composition	resistivity (experimental) [μΩ cm]
LaSi (293 K)	340